Experiment gives Nb3Sn (maximum value) a superconducting temperature of 18.3 K.